BaCrO4's gap is approximately 2.63 eV.

CrI3 exhibits a gap of approximately 1.2 eV.